According to lab measurements, PbCuAs2O7 has a unit cell of a = 5.553 Å, b = 8.404 Å, c = 13.011 Å.
In the laboratory, YBa2Cu3O7 (orthorhombic 123-O, approximate, rounded value) shows a unit cell of a = 3.9 Å, b = 3.9 Å, c = 11.8 Å.
According to lab measurements, ZrO2 (Fm-3m, cubic fluorite, undoped, 2673 K) has a unit cell of a = 5.257 Å.
In the laboratory, CoAl0.5Fe1.5O4 (Fd-3m, powder, spinel, 295 K) shows a unit cell of a = 8.325 Å.
In the laboratory, W2C (P-3m1, CdI2 type) shows a unit cell of a = 2.994 Å, c = 4.724 Å.
According to lab measurements, Ba3.6Sr0.9Nd9Ti18O54 (ceramic) has a unit cell of a = 12.197 Å, b = 22.319 Å.
According to lab measurements, MgCO3(H2O)2 (barringtonite) has a unit cell of a = 9.115 Å, b = 6.202 Å, c = 6.092 Å.
According to lab measurements, EuBa2NbO6 (Fm-3m) has a unit cell of a = 8.46 Å.
In the laboratory, Ca4B5Si3O15(OH)5 (bakerite) shows a unit cell of a = 9.53 Å, b = 7.57 Å, c = 4.79 Å.
In the laboratory, NH4NiCl3 (hexagonal) shows a unit cell of a = 6.927 Å, c = 5.919 Å.
According to lab measurements, SrPd2 (Fd-3m, Cu2Mg type (C15)) has a unit cell of a = 7.8 Å.
According to lab measurements, Cs0.4Mg0.4Co1.6F6 (hexagonal tungsten bronze) has a unit cell of a = 7.331 Å, c = 7.521 Å.